Measured properties

[experimental] S (along c): static permittivity = 4.48
[experimental] BaZrO3: static permittivity = 39
[experimental] CaMg(CO3)2 (dolomite, radio frequencies, natural mineral, in the basal plane): static permittivity = 7.53
[experimental] CsBr: static permittivity = 6.5
[experimental] LiTaO3 (constant stress, in the basal plane): static permittivity = 53.6
[experimental] MgTa1.3Nb0.7O6 (ceramic, microwave frequency): static permittivity = 26.2
[experimental] MgAl2O4 (spinel, at 1 MHz): static permittivity = 8.18
[experimental] PbTiO3 (film, at 1 kHz, sputtered, (001) oriented, along c): static permittivity = 192
[experimental] Ba0.5Sr0.5Nb2O6 (along c, 298 K): static permittivity = 300
[experimental] KH2PO4 (paraelectric, point group -42m, unclamped (constant stress), in the basal plane): static permittivity = 42
[experimental] BiFeO3 (R3c, ceramic, at 1 MHz, a few pores, 298 K): static permittivity = 143
[experimental] Al2O3 (commercial alumina, microwave): static permittivity = 10.2
[experimental] LiH3(SeO3)2 (tensor component 22, along x2 axis, 298 K): static permittivity = 12.9
[experimental] Yb2BaCu0.5Zn0.5O5 (ceramic, microwave frequency): static permittivity = 14.2
[experimental] NaCl (powder, at 63 MHz, powder value converted to compact solid, 291 K): static permittivity = 6.28
[experimental] Ta2O5 (amorphous, film, anodized, at 0.1-50 kHz, 298 K): static permittivity = 25